Researchers measured CuSc0.95Mg0.05O2 (4.5e+20 carriers per cm³, delafossite, small-polaron hopping, carrier density from thermopower model, log pO2 about -3.9, 1013 K) and found that its hole mobility is 0.03 cm²/(V s).

When Bi1.2Sb0.8Te3 (2.3e+19 carriers per cm³, conductivity mobility, in the basal plane, 298 K) is measured, the hole mobility is 400 cm²/(V s).

Researchers measured ZnO (film, 5e+18 carriers per cm³, p-type layer, Hall, 77 K) and found that its hole mobility is 22 cm²/(V s).

Researchers measured GaAs (F-43m, 1e+17 carriers per cm³, zincblende, p-type, acceptor density 1e17 cm-3, 300 K) and found that its hole mobility is 250 cm²/(V s).

When InP (F-43m, zincblende, undoped, 300 K) is measured, the hole mobility is 200 cm²/(V s).

Researchers measured InP (film, p-type layer grown from Pr-treated melt, Hall, 298 K) and found that its hole mobility is 144 cm²/(V s).

When Hg0.75Cd0.25Te (film, 6.2e+15 carriers per cm³, p-type as-grown MBE layer, (111)B orientation, Hall, 30 K) is measured, the hole mobility is 870 cm²/(V s).

Researchers measured IrSb3 (1.8e+19 carriers per cm³, skutterudite, 298 K) and found that its hole mobility is 1200 cm²/(V s).

Researchers measured SiC (P63mc, 6e+16 carriers per cm³, 6H, p-type, sublimation grown in Al ambient, Hall) and found that its hole mobility is 39 cm²/(V s).

Researchers measured BiCuSeO (undoped, approximate value, 298 K) and found that its hole mobility is 22 cm²/(V s).

When GaAs (highest-quality undoped, 300 K) is measured, the hole mobility is 400 cm²/(V s).

When CuGaSe2 (1e+16 carriers per cm³, as-grown by iodine transport, Hall, 76 K) is measured, the hole mobility is 140 cm²/(V s).

When Si (low field, doping below 1e15 cm-3, 298 K) is measured, the hole mobility is 495 cm²/(V s).

When GaSb (film, undoped p-type, p = 3-4e16 cm-3, MOVPE, approximate, Hall, 295 K) is measured, the hole mobility is 1000 cm²/(V s).

When AgBr (slightly reduced by shallow trapping, drift, 298 K) is measured, the hole mobility is 1.1 cm²/(V s).

When CrSi2 (hexagonal, Hall, 300 K) is measured, the hole mobility is 14 cm²/(V s).

Researchers measured CuInSe2 (298 K) and found that its hole mobility is 50 cm²/(V s).

Researchers measured Cd4Sb3 (β, monoclinic) and found that its hole mobility is 900 cm²/(V s).

When SiC (300 K) is measured, the hole mobility is 40 cm²/(V s).

When Sb2Te3 (1.3e+20 carriers per cm³, conductivity mobility, in the basal plane, 298 K) is measured, the hole mobility is 251 cm²/(V s).

Researchers measured Cu2ZnSnS4 (film, 1.8e+18 carriers per cm³, p-type, on soda-lime glass, Hall) and found that its hole mobility is 0.67 cm²/(V s).

When CdTe (approximate) is measured, the hole mobility is 65 cm²/(V s).

Researchers measured CsSnI3 (perovskite) and found that its hole mobility is 585 cm²/(V s).

Researchers measured Si (nearly pure, intrinsic, 300 K) and found that its hole mobility is 480 cm²/(V s).